{"formula": "C (diamond, hydrogen-terminated surface with air adsorbate layer, Al partly oxidized, with Al)", "source": "lab-measured", "Schottky barrier for holes [meV]": 570}